{"formula": "SrFe12O19 (hexagonal ferrite, 293 K)", "source": "lab-measured", "saturation magnetisation [T]": 0.478}
{"formula": "Gd1.39Y1.62Pb0.03Fe4.13Mn0.64Ga0.20O12 (film, (110) epitaxial garnet film)", "source": "lab-measured", "saturation magnetisation [T]": 0.0734}
{"formula": "Ni (298 K)", "source": "lab-measured", "saturation magnetisation [T]": 0.605}
{"formula": "Lu3Fe5O12 (Ia-3d, garnet, 293 K)", "source": "lab-measured", "saturation magnetisation [T]": 0.175}
{"formula": "Ba2Zn1.5Fe12.5O22 (293 K)", "source": "lab-measured", "saturation magnetisation [T]": 0.239}
{"formula": "MgFe2O4 (spinel, 293 K)", "source": "lab-measured", "saturation magnetisation [T]": 0.145}
{"formula": "Ni (wrought bulk nickel)", "source": "lab-measured", "saturation magnetisation [T]": 0.608}
{"formula": "Fe81B13Si4C2 (amorphous)", "source": "lab-measured", "saturation magnetisation [T]": 1.61}
{"formula": "Fe78B13Si9 (amorphous, metallic glass, saturation induction)", "source": "lab-measured", "saturation magnetisation [T]": 1.56}
{"formula": "Ni (0 K)", "source": "lab-measured", "saturation magnetisation [T]": 0.63}
{"formula": "Tb (extrapolated to 0 K, 0 K)", "source": "lab-measured", "saturation magnetisation [T]": 3.411}
{"formula": "LaCo5 (P6/mmm, CaCu5 type)", "source": "lab-measured", "saturation magnetisation [T]": 0.909}
{"formula": "SmFe11Ti (298 K)", "source": "lab-measured", "saturation magnetisation [T]": 1.15}
{"formula": "Pr2Fe14B (4.2 K)", "source": "lab-measured", "saturation magnetisation [T]": 1.76}
{"formula": "Zn0.95Co0.05O (film, 298 K)", "source": "lab-measured", "saturation magnetisation [T]": 0.00892}
{"formula": "Eu3Fe5O12 (Ia-3d, garnet, 300 K)", "source": "lab-measured", "saturation magnetisation [T]": 0.11}